CsH3(SeO4)2 (mean, Se-OH bond, O is hydrogen donor and metal-coordinated, for Se-O) | measured | bond length 1.7 Å
MnO2 (ramsdellite, mean over the six bonds of the octahedral site, for Mn-O) | measured | bond length 1.9 Å
Fe2Si2O6 (Pbca, orthopyroxene, mean of six M1-O bonds, for Fe-O) | measured | bond length 2.1 Å
Cd2P2O7 (P-1, to bridging oxygen of diphosphate, for P-O, 298 K) | measured | bond length 1.6 Å
AuCl3 (P21/c, bridging Cl, for Au-Cl) | measured | bond length 2.3 Å
Pb2Bi2Se5 (film, hP9, for Bi-Se) | measured | bond length 3.1 Å
Na2B4O7 (6-coordinate Na sites, for Na-O) | measured | bond length 2.5 Å
RuSb2 (Pnnm, marcasite/loellingite type, two of the six cation-anion bonds, for Ru-Sb, 298 K) | measured | bond length 2.6 Å
Tl2Ba2CaCu2O8 (2212, to O1 site, for Ba-O, 296 K) | measured | bond length 2.8 Å
BiMnO3 (C2, powder, monoclinic perovskite, shortest Mn-O bond, Mn2-O5, for Mn-O, 20 K) | measured | bond length 1.8 Å
EuOI (P4/nmm, PbFCl type, for Eu-O) | measured | bond length 2.3 Å
Lu2Fe17 (P63/mmc, Th2Ni17 type, shortest Fe-Fe distance, 4f-4f, for Fe-Fe) | measured | bond length 2.4 Å
CaO (Fm-3m, rock-salt, for Ca-O) | measured | bond length 2.4 Å
Cs2AgAuCl6 (I4/mmm, tetragonal perovskite superlattice, for Au-Cl) | measured | bond length 2.3 Å
Bi1.8Ce0.2Mo3O12 (powder, ordered defect scheelite, Mo(1)-O(5) bond, for Mo-O) | measured | bond length 1.7 Å
NaN3 (rhombohedral, for N-N) | measured | bond length 1.2 Å
Na6Cu(P2O7)2(H2O)16 (bridging O, for P-O) | measured | bond length 1.6 Å
KTaO3 (Pm-3m, cubic perovskite, for Ta-O) | measured | bond length 2 Å
InBi (for In-Bi) | measured | bond length 3.1 Å
AgMo6Se8 (R-3, rhombohedral, shortest intracluster distance, within Mo3 triangle, for Mo-Mo) | measured | bond length 2.7 Å
AsI3 (BiI3 type, short bond of distorted octahedron, for As-I) | measured | bond length 2.6 Å
HoMo6S8 (R-3, rhombohedral, shortest intracluster distance, within Mo3 triangle, for Mo-Mo) | measured | bond length 2.7 Å
Kr (fcc, low temperature, for Kr-Kr) | measured | bond length 4 Å
EuMg5 (P63/mmc, shortest Eu-Mg distance, for Eu-Mg) | measured | bond length 3.7 Å
SrNa2P4O12 (P4/nbm, tetragonal, shorter of two Na-O distances in distorted octahedron, for Na-O) | measured | bond length 2.3 Å
Hg (rhombohedral, for Hg-Hg) | measured | bond length 3 Å
Mg2SiO4 (Pnma, forsterite, Si-O(2) bond, for Si-O, 803 K) | measured | bond length 1.7 Å
NbSe3 (monoclinic, Se-Se pair in column III, for Se-Se) | measured | bond length 2.4 Å
MnP4O11 (mean over all PO4 tetrahedra, for P-O) | measured | bond length 1.6 Å
Fe (γ, fcc, for Fe-Fe, 1189 K) | measured | bond length 2.6 Å
HgCr2S4 (Fd-3m, spinel, for Cr-S) | measured | bond length 2.4 Å
NH4HSO4 (P21/c, I, monoclinic, S(1)-O(2), for S-O) | measured | bond length 1.4 Å